Mg3Si4O10(OH)2 (talc, Si 2p3/2, for Si) | experimental | core-level binding energy 103.1 eV
Pd (film, 3d5/2, bulk component, Cu/Pd bilayer, mean of anneals at 340-940 K, for Pd) | experimental | core-level binding energy 335.63 eV
C (amorphous, film, amorphous carbon, C 1s, for C, 298 K) | experimental | core-level binding energy 284.6 eV
LiSO2F (film, 2p doublet, lower line, component of mixed surface layer on Li, LiPF6 electrolyte, for S) | experimental | core-level binding energy 170.2 eV
KCl (3p, relative to vacuum, charging corrected, for K) | experimental | core-level binding energy 21.4 eV
SbSI ((110) face, 2p1/2, C 1s at 284.5 eV, for S, 293 K) | experimental | core-level binding energy 162 eV
K3Rh(NO2)6 (2p3/2, for K) | experimental | core-level binding energy 293.3 eV
Si3N4 (amorphous, film, N 1s, nitrogen-implanted Si after anneal, N/Si about 1.26, for N) | experimental | core-level binding energy 397.5 eV
Ni(OH)2 (film, Ni 2p, fitted component, electroplated Ni on carbon fibre, for Ni) | experimental | core-level binding energy 856.4 eV
SiN0.49 (amorphous, film, Si 2p peak maximum, hydrogenated film, referenced to Ar 2p3/2 set at 242 eV, for Si) | experimental | core-level binding energy 100.2 eV
TeO2 (4d, for Te) | experimental | core-level binding energy 43.4 eV
Sm (3p1/2, for Sm) | experimental | core-level binding energy 1542 eV
Cs (3s, for Cs) | experimental | core-level binding energy 1211 eV
SrF2 (powder, 1s; doped with 5 mol% Ce and 5 mol% Eu, nanocrystalline; C 1s at 284.8 eV, for F) | experimental | core-level binding energy 684.7 eV
Al2O3 (2p, for Al) | experimental | core-level binding energy 74.6 eV
La0.5Sr0.5Co0.8Ga0.2O3 (ceramic, Sr 3d5/2, lowest-energy component from curve fit, oxygen-deficient (3-delta), for Sr) | experimental | core-level binding energy 131.6 eV
P (2p line, elemental component of surface-oxidised sample, for P) | experimental | core-level binding energy 130 eV
Ag0.75Au0.25 (3p3/2, for Ag) | experimental | core-level binding energy 572.9 eV
GaP ((110) face, Ga 3d, cleaved surface, for Ga) | experimental | core-level binding energy 20.13 eV
MnMoO4 (powder, 2p3/2, after use as methane oxidation catalyst, for Mn) | experimental | core-level binding energy 641.1 eV
OsO2 (4f7/2, for Os) | experimental | core-level binding energy 52 eV
Dy (3d5/2, for Dy) | experimental | core-level binding energy 1292 eV
Na2HPO4 (P 2p, referenced to C 1s at 285.0 eV, for P) | experimental | core-level binding energy 133.1 eV
Pb (4d3/2, for Pb) | experimental | core-level binding energy 435 eV
KPF6 (powder, 2p3/2, relative to vacuum, charging-corrected with C 1s = 290.0 eV, for K) | experimental | core-level binding energy 299.2 eV
CsI (4d5/2, for Cs) | experimental | core-level binding energy 76.9 eV
TiO2 (1s, bulk oxide peak, oxide grown on metal, for O) | experimental | core-level binding energy 530.2 eV
Pa (4s, for Pa) | experimental | core-level binding energy 1387 eV
HfO2 (film, 4f5/2 (higher-energy peak of 4f doublet), film described as fully oxidized HfOx, for Hf) | experimental | core-level binding energy 18.6 eV
SbSI (powder, 3d3/2, C 1s at 284.5 eV, for Sb) | experimental | core-level binding energy 538.9 eV
CsI (3p1/2, for I) | experimental | core-level binding energy 932.8 eV
SrTiO3 (film, O 1s, approximate, C 1s reference at 285.0 eV, for O) | experimental | core-level binding energy 529.5 eV